compound & method & core-level binding energy [eV] \\
\hline
Tl2CaBa2Cu2O8 (ceramic, 2p3/2, C1s at 285.0 eV, sample about 80% this phase, for Cu) & experiment & 932.7 \\
MnCl2 (2p3/2, for Mn) & experiment & 642 \\
CdO (3d5/2, for Cd) & experiment & 404.9 \\
TiO2 (C2/m, powder, TiO2-B, 1s, nanowires, C 1s at 284.6 eV, for O) & experiment & 529.6 \\